Values from experiment

Measurements on RbBr yield a density of 3.4 g/cm³.
Measurements on Bi3Ni (Pnma, X-ray density) yield a density of 11 g/cm³.